Task: give the experimental result for Al(NO3)3(H2O)9 (298 K).
Answer: density 1.72 g/cm³

Task: give the experimental result for Al2(UO2)(PO4)2(OH)2(H2O)8 (furongite, calculated from X-ray cell).
Answer: density 2.9 g/cm³